- TlPdF3 (Pm-3m, perovskite): unit cell (lab-measured) a = 4.3 Å
- NbB2 (hexagonal): unit cell (lab-measured) c = 3.27 Å
- KMgClSO4(H2O)3 (kainite): unit cell (lab-measured) a = 19.76 Å, b = 16.26 Å, c = 9.57 Å
- CuLi2Fe(CN)6 (J2_1 or related type, cubic): unit cell (lab-measured) a = 9.98 Å